Experimental results

| compound | magnetic order, measured |
|---|---|
| La2MnNiO6 (perovskite) | ferromagnetic |
| Sr14MnBi11 (Ca14AlSb11 type) | ferromagnetic |
| GdMo6Se8 (R-3, Chevrel phase, rhombohedral) | antiferromagnetic |
| GdCl3 (Y(OH)3 type) | ferromagnetic |
| UGa2 (Cmmm, orthorhombic) | ferromagnetic |
| KMnF4(H2O) (canted, weak ferromagnetic component) | antiferromagnetic |
| ErNiC2 | antiferromagnetic |
| Pr0.6Ca0.4MnO3 (perovskite, CE-type, canted below about 40 K) | antiferromagnetic |
| EuSe (Fm-3m, rock-salt, type II NSNS below 1.8 K at low field) | antiferromagnetic |
| YVO3 (orthorhombic) | antiferromagnetic |
| EuTiO3 (Pm-3m, cubic perovskite, G-type) | antiferromagnetic |
| (NH4)2CrBr4 | antiferromagnetic |
| Ba2MnZnFe12O22 (Y-type hexaferrite) | ferrimagnetic |
| Pt3Fe (ordered) | antiferromagnetic |
| Ca2FeReO6 (P21/c, polycrystal, monoclinic double perovskite) | ferrimagnetic |
| Co2NbAl | ferromagnetic |